Cadmium orthogermanate (Cd2GeO4) possesses a band gap of 3.15 eV.

The band gap of Ge13Lu3Ru4 is 0 eV, as it is metallic.